Pr2PbS4 (cubic) | lab-measured | density 6.33 g/cm³